{"formula": "FeO (wustite, 673 K)", "source": "measured", "linear thermal expansion coefficient [10⁻⁶/K]": 13}
{"formula": "Mg0.8Fe0.2SiO3 (orthopyroxene (bronzite), one third of volume expansion, 298 to 1273 K)", "source": "measured", "linear thermal expansion coefficient [10⁻⁶/K]": 15.8}
{"formula": "TiC (mean over range, 273 to 1273 K)", "source": "measured", "linear thermal expansion coefficient [10⁻⁶/K]": 7.4}
{"formula": "LiNbO3 (in the basal plane, 298 K)", "source": "measured", "linear thermal expansion coefficient [10⁻⁶/K]": 15.4}
{"formula": "Sm2O3 (B, 298 to 1273 K)", "source": "measured", "linear thermal expansion coefficient [10⁻⁶/K]": 10.45}
{"formula": "AlN (ceramic, >99.6% purity)", "source": "measured", "linear thermal expansion coefficient [10⁻⁶/K]": 4.4}
{"formula": "ZnSe (F-43m, zincblende, nominal 20-1000 C mean, from bond distances, 293 to 1273 K)", "source": "measured", "linear thermal expansion coefficient [10⁻⁶/K]": 9}
{"formula": "Ag3Sn (289 to 509 K)", "source": "measured", "linear thermal expansion coefficient [10⁻⁶/K]": 22.2}